Laboratory data

Task: give the experimental result for NH4H2PO4 (at 694.3 nm, d36).
Answer: second-harmonic coefficient 0.53 pm/V

Task: give the experimental result for BaB2O4 (at 1064 nm, d112).
Answer: second-harmonic coefficient 2.3 pm/V

Task: give the experimental result for KNbO3 (orthorhombic, d31).
Answer: second-harmonic coefficient 11 pm/V

Task: give the experimental result for Gd2(MoO4)3 (at 1060 nm, orthorhombic, d33).
Answer: second-harmonic coefficient -0.035 pm/V

Q: What second-harmonic coefficient has been measured for KH2PO4 (at 1064 nm, d14)?
A: 0.44 pm/V.

Task: give the experimental result for LiNbO3 (R3c, d21).
Answer: second-harmonic coefficient -2.1 pm/V

Q: What second-harmonic coefficient has been measured for HgS (at 10600 nm, cinnabar, d11)?
A: 50 pm/V.

Task: give the experimental result for InAs (at 10600 nm, d14).
Answer: second-harmonic coefficient 210 pm/V

Task: give the experimental result for KTiOAsO4 (mm2, d15, fundamental 1064 nm where available).
Answer: second-harmonic coefficient 2.3 pm/V

Q: What second-harmonic coefficient has been measured for KH2PO4 (at 1319 nm, d36, absolute value)?
A: 0.31 pm/V.

Q: What second-harmonic coefficient has been measured for LiNbO3 (at 1064 nm, trigonal, d31, 5% Mg-doped)?
A: 4.4 pm/V.

Task: give the experimental result for CdSe (at 1060 nm, d33, relative to CdS d33).
Answer: second-harmonic coefficient 66.9 pm/V

Q: What second-harmonic coefficient has been measured for AgGaGe5Se12 (d31)?
A: 29 pm/V.

Q: What second-harmonic coefficient has been measured for Nd0.1Y0.9Al3(BO3)4 (at 1062 nm, d11, measured relative to d36 of KDP)?
A: 1.52 pm/V.

Task: give the experimental result for CdSe (hexagonal, d31).
Answer: second-harmonic coefficient 18 pm/V

Q: What second-harmonic coefficient has been measured for K3Li2Nb5O15 (at 1060 nm, d31, relative to LiNbO3 d31)?
A: 7.8 pm/V.

Q: What second-harmonic coefficient has been measured for LiB3O5 (at 1064 nm, d311)?
A: 0.85 pm/V.

Q: What second-harmonic coefficient has been measured for LiTaO3 (at 1064 nm, trigonal, d31, congruent)?
A: 0.85 pm/V.

Q: What second-harmonic coefficient has been measured for K3Li2Nb5O15 (at 1064.2 nm, d31, relative to d11 of SiO2)?
A: 5.8 pm/V.

Q: What second-harmonic coefficient has been measured for K2La(NO3)5(H2O)2 (d33, sign undetermined)?
A: 0.13 pm/V.

Task: give the experimental result for AgGaS2 (d36, approximate).
Answer: second-harmonic coefficient 13 pm/V

Task: give the experimental result for NH4H2PO4 (at 1058 nm, tetragonal, d36).
Answer: second-harmonic coefficient 0.41 pm/V

Q: What second-harmonic coefficient has been measured for ZnTe (F-43m, at 10600 nm, zincblende, d14)?
A: 80 pm/V.

Q: What second-harmonic coefficient has been measured for PbTiO3 (at 1064.2 nm, tetragonal, d33)?
A: 7.5 pm/V.

Q: What second-harmonic coefficient has been measured for LiTaO3 (at 1064 nm, trigonal, d31, congruent)?
A: 1.01 pm/V.

Task: give the experimental result for Te (at 10600 nm, trigonal, d11).
Answer: second-harmonic coefficient 712 pm/V

Q: What second-harmonic coefficient has been measured for ZnS (P63mc, at 1064 nm, α, d33)?
A: 12.5 pm/V.

Q: What second-harmonic coefficient has been measured for Li(N2H5)BeF4 (at 1064 nm, d31, relative to quartz d11)?
A: 0.16 pm/V.

Task: give the experimental result for KNbO3 (at 1064 nm, d31, relative to quartz d11).
Answer: second-harmonic coefficient 11.9 pm/V

Q: What second-harmonic coefficient has been measured for KIO2F2 (at 1064 nm, d24)?
A: 0.25 pm/V.

Q: What second-harmonic coefficient has been measured for (NH4)2SO4 (d31, point group mm2 phase)?
A: 0.27 pm/V.

Q: What second-harmonic coefficient has been measured for NH4H2PO4 (at 1064 nm, d312)?
A: 0.45 pm/V.